Measured properties

formula	unit cell (experimental)
K2FeF5 (orthorhombic, Pn2_1a)	a = 20.39 Å, b = 7.399 Å, c = 12.84 Å
CsHoP2O7	a = 7.886 Å, b = 10.886 Å, c = 8.751 Å
MnS (fcc, 298 K)	a = 5.223 Å
S (α, orthorhombic (A17), 293 K)	a = 10.5 Å, b = 12.9 Å, c = 24.6 Å